YBa2Cu3O7 was studied experimentally, and its Debye temperature equals 425 K.
As measured, Hf is found to have a Debye temperature of 252 K.
V (low-temperature value) was studied experimentally, and its Debye temperature equals 380 K.
As measured, AgBr (cubic) is found to have a Debye temperature of 145 K.